Another example is FeP₂, with a band gap of about 0.37 eV.

FeB₄ has no band gap: it is a metal.